Values from experiment

## BN (cubic)
Lab-measured results
Vickers hardness: 4500 kgf/mm²

## CuInS2 (I-42d, roquesite, chalcopyrite type, 100 g load)
Lab-measured results
Vickers hardness: 241 kgf/mm²

## Ni2B (I4/mcm, CuAl2 type)
Lab-measured results
Vickers hardness: 1430 kgf/mm²

## Ag0.855Cd0.145 (soft state)
Lab-measured results
Vickers hardness: 55 kgf/mm²

## Er (P63/mmc, hcp)
Lab-measured results
Vickers hardness: 44 kgf/mm²

## ThO2 ((111) face)
Lab-measured results
Vickers hardness: 750 kgf/mm²

## ZnO (zincite, natural mineral, mean, parallel to cleavage)
Lab-measured results
Vickers hardness: 304 kgf/mm²

## Ti0.493Ni0.507 (polycrystal, B2, reference heat treatment, undeformed, minor Ti2Ni present, 298 K)
Lab-measured results
Vickers hardness: 242 kgf/mm²

## VC (microhardness, 50 g load)
Lab-measured results
Vickers hardness: 2800 kgf/mm²

## Mg (polycrystal, macrohardness, hot extruded, 99% purity, 298 K)
Lab-measured results
Vickers hardness: 45 kgf/mm²

## Ni (polycrystal, soft-annealed commercially pure nickel)
Lab-measured results
Vickers hardness: 65 kgf/mm²

## CuInS2 (roquesite, approximate value, VHN 50 load)
Lab-measured results
Vickers hardness: 240 kgf/mm²

## Pt0.899Ir0.101 (annealed)
Lab-measured results
Vickers hardness: 120 kgf/mm²

## Ir (99.93% Ir, vacuum annealed 1.5 h at 2000 C, 293 K)
Lab-measured results
Vickers hardness: 179 kgf/mm²

## AlN (ceramic, 500 g load, commercial sintered grade)
Lab-measured results
Vickers hardness: 1000 kgf/mm²

## Dy (hcp)
Lab-measured results
Vickers hardness: 42 kgf/mm²

## Ge0.76Sn0.24Se5 (amorphous, 100 g load)
Lab-measured results
Vickers hardness: 100 kgf/mm²

## TiN (fcc, HV0.05)
Lab-measured results
Vickers hardness: 2300 kgf/mm²

## WSi2 (tetragonal)
Lab-measured results
Vickers hardness: 1074 kgf/mm²

## Ba3C60 (amorphous, collapsed fulleride recovered from 15 GPa, 900 C treatment)
Lab-measured results
Vickers hardness: 1700 kgf/mm²

## Pd77.5Si16.5Cu6 (amorphous, fast-quenched metallic glass, before peening)
Lab-measured results
Vickers hardness: 467 kgf/mm²

## Ta0.97W0.03 (polycrystal, HV1, wire annealed 1140 °C 35 min)
Lab-measured results
Vickers hardness: 170 kgf/mm²

## Rh (99.6% purity, vacuum annealed 1.5 h at 1600 C, 873 K)
Lab-measured results
Vickers hardness: 81 kgf/mm²

## Pd
Lab-measured results
Vickers hardness: 50 kgf/mm²

## Pt (99.99% pure, vacuum annealed 3 h at 1300 C, 673 K)
Lab-measured results
Vickers hardness: 51 kgf/mm²

## Pt0.960Ti0.040 (solution treated at 1000 C)
Lab-measured results
Vickers hardness: 125 kgf/mm²

## Zr0.8Gd0.2O1.9 (Fm-3m, polycrystal, cubic fluorite, arc-melted, 50 g load, nominal composition)
Lab-measured results
Vickers hardness: 1500 kgf/mm²

## W ((110) face, 300 g load, zone melted)
Lab-measured results
Vickers hardness: 383 kgf/mm²

## Pt0.9410Cu0.0590 (polycrystal, solution treated and water quenched)
Lab-measured results
Vickers hardness: 86 kgf/mm²

## TaC (Fm-3m, NaCl type)
Lab-measured results
Vickers hardness: 1800 kgf/mm²

## Fe3C
Lab-measured results
Vickers hardness: 860 kgf/mm²

## ZrC (Fm-3m, B1 (NaCl))
Lab-measured results
Vickers hardness: 2900 kgf/mm²